compound	heat capacity (experimental) [J/(mol K)]
FeS (298 K)	51